In the laboratory, Ca0.82Ce0.24Nb0.90Ta0.62Ti0.50O6 (Pnma, at 589 nm, vigezzite, greatest principal value) shows a refractive index of 2.315. According to lab measurements, Mg4(CO3)3(OH)2(H2O)3 (at 589 nm, hydromagnesite, single value) has a refractive index of 1.53. In the laboratory, W (film, at 1100 nm, typical value for PVD metal) shows a refractive index of 3.13. In the laboratory, BiF3 (film, at 10000 nm, evaporated film) shows a refractive index of 1.65. In the laboratory, TiO2 (I41/amd, at 589 nm, anatase, greatest principal value) shows a refractive index of 2.56. In the laboratory, Y2O3 (film, at 9000 nm, electron-beam evaporated) shows a refractive index of 1.69. According to lab measurements, Zn2AsO4(OH) (at 589 nm, adamite, greatest principal value) has a refractive index of 1.761. In the laboratory, (Al2O3)2SO3(H2O)15 (at 589 nm, paraluminite, single tabulated index) shows a refractive index of 1.47. In the laboratory, Mg5(OH)2(H2O)4Si8O20(H2O)4 (C2/m, at 589 nm, palygorskite, middle principal value) shows a refractive index of 1.53. In the laboratory, NaCa3(UO2)(CO3)3(SO4)F(H2O)4 (at 589 nm, dehydrated schröckingerite, dried 4 h at 75 C, middle principal value) shows a refractive index of 1.582. In the laboratory, Mn3(AsO4)(OH)4 (at 589 nm, flinkite, greatest principal value) shows a refractive index of 1.834. In the laboratory, K2Si4O9(H2O) (at 589 nm, orthorhombic, least principal value) shows a refractive index of 1.495. In the laboratory, Na6Be6Si14O37 (at 589 nm, least principal value) shows a refractive index of 1.532. According to lab measurements, Ge30P10S60 (amorphous, infrared glass) has a refractive index of 2.15. According to lab measurements, Zn2SiO4 (at 589 nm, willemite) has a refractive index of 1.69. According to lab measurements, NaF has a refractive index of 1.31.